By experiment, one obtains for U (enthalpy of vaporization at 298 K, 298 K) a cohesive energy of 127 kcal/mol.
By experiment, one obtains for Ga (standard enthalpy of atomization at 298 K, 298 K) a cohesive energy of 66 kcal/mol.
By experiment, one obtains for K (298 K) a cohesive energy of 21.3 kcal/mol.
By experiment, one obtains for Rb (tabulated as atomization energy of the element) a cohesive energy of 19.6 kcal/mol.
By experiment, one obtains for Ti (P63/mmc, α, A3, heat of sublimation at 298 K, 298 K) a cohesive energy of 112.3 kcal/mol.
Measurements on K yield a cohesive energy of 23 kcal/mol.
Measurements on Au (heat of atomization at 25 C, 298 K) yield a cohesive energy of 88 kcal/mol.
By experiment, one obtains for Sr (298 K) a cohesive energy of 39 kcal/mol.
Measurements on BaS yield a cohesive energy of 218 kcal/mol.
Measurements on Os (P63/mmc, hcp, heat of sublimation) yield a cohesive energy of 187.4 kcal/mol.
By experiment, one obtains for ZrN a cohesive energy of 335 kcal/mol.
Measurements on Cr (heat of atomisation) yield a cohesive energy of 95 kcal/mol.
Measurements on Rh (heat of sublimation at 25 C, 298 K) yield a cohesive energy of 133 kcal/mol.
By experiment, one obtains for BaI2 (Pnma, PbCl2 type) a cohesive energy of 237 kcal/mol.
Measurements on Bi (298 K) yield a cohesive energy of 50 kcal/mol.
By experiment, one obtains for Sn (enthalpy of formation of gaseous atoms at 298 K, 298 K) a cohesive energy of 72 kcal/mol.
Measurements on Y (heat of sublimation at 298 K, 298 K) yield a cohesive energy of 101.5 kcal/mol.
Measurements on CaSe (298 K) yield a cohesive energy of 191 kcal/mol.
By experiment, one obtains for Cd (heat of atomization) a cohesive energy of 26.97 kcal/mol.
By experiment, one obtains for NaF (six-coordinate structure) a cohesive energy of 182 kcal/mol.
By experiment, one obtains for CdS a cohesive energy of 132 kcal/mol.
Measurements on Rb (298 K) yield a cohesive energy of 19.3 kcal/mol.
Measurements on Te (enthalpy of atomization at 298 K, 298 K) yield a cohesive energy of 47 kcal/mol.
By experiment, one obtains for AgF (six-coordinate structure) a cohesive energy of 136 kcal/mol.
By experiment, one obtains for Ba (sublimation enthalpy to monatomic gas at 298 K, 298 K) a cohesive energy of 42.5 kcal/mol.
Measurements on AlN yield a cohesive energy of 267 kcal/mol.
By experiment, one obtains for Sm (enthalpy of sublimation) a cohesive energy of 46.1 kcal/mol.
Measurements on Sb (enthalpy of atomization at 298.15 K, 298 K) yield a cohesive energy of 63 kcal/mol.
By experiment, one obtains for Be (enthalpy of atomisation at 298.15 K, 298.15 K) a cohesive energy of 77.9 kcal/mol.
Measurements on As (enthalpy of atomisation at 298 K, 298 K) yield a cohesive energy of 68.4 kcal/mol.
Measurements on Ag (sublimation enthalpy at 298 K, 298 K) yield a cohesive energy of 68.4 kcal/mol.
By experiment, one obtains for Ta a cohesive energy of 186.7 kcal/mol.